Laboratory data

[experimental] In (fitted to heat capacity near half the Dulong-Petit value, calorimetric): Debye temperature = 129 K
[experimental] Al (calculated from compressibility, Poisson's ratio and density, elastic): Debye temperature = 399 K
[experimental] Sc (low-temperature value): Debye temperature = 359 K
[experimental] Ba8Ni2.9Si43.1 (clathrate type-I, calorimetric): Debye temperature = 448 K
[experimental] Eu8Ga16Ge30 (type-VIII clathrate, calorimetric): Debye temperature = 364 K
[experimental] HgTe (limit T to 0 K, calorimetric): Debye temperature = 147.5 K
[experimental] Ag (from Debye function at the stated temperature, calorimetric, 103.14 K): Debye temperature = 220 K
[experimental] Mg (hexagonal): Debye temperature = 318 K
[experimental] Nb (bcc): Debye temperature = 250 K
[experimental] ZnSe (extrapolated to 0 K, calorimetric): Debye temperature = 271.7 K
[experimental] W (bcc, calorimetric, 298 K): Debye temperature = 312 K
[experimental] LiF (Fm-3m, NaCl structure, near 0 K, calorimetric, 0 K): Debye temperature = 737 K